| compound | Young's modulus [GPa], experimental |
|---|---|
| Be (hexagonal) | 318 |
| C (Fd-3m, film, diamond, nanocrystalline film, softened by grain boundaries) | 752 |
| Cu0.902Zn0.098 (α (fcc), 90-10 brass by weight, annealed, 293 K) | 127 |
| MgAl2O4 (Fd-3m, ceramic, spinel, 293 K) | 240 |
| MgAl2O4 | 271 |
| Cd3P2 (polycrystal) | 81 |
| Ti0.73V0.27 (bcc) | 97 |
| SiC (polycrystal, typical average value, 298 K) | 414 |
| SiC (β, whisker) | 480 |
| Pd (99.9% purity, 293 K) | 124 |
| V (polycrystal, bcc) | 131 |
| Fe (typical value) | 210 |
| BaTiO3 (ceramic) | 190 |
| Cu (unannealed, 283 K) | 120 |
| W (bcc, along [100]) | 389 |
| Ni (99.9% Ni, at constant magnetic field) | 210 |
| Ti0.7841Nb0.1513Zr0.0257Sn0.0390 (Im-3m, polycrystal, β (bcc), composition converted from wt%) | 48 |
| Al (representative value) | 74 |
| SrO (polycrystal, cubic, 293 K) | 143 |
| W (drawn metal fibre) | 410 |
| C (Fd-3m, film, diamond, CVD polycrystalline film, approximate value, 1073 K) | 820 |
| AlN (P63mc, wurtzite) | 330 |
| Si3N4 (ceramic, hot pressed, typical value, 293 K) | 314 |
| Si3N4 (ceramic, pressure-sintered engineering ceramic with sintering aids) | 310 |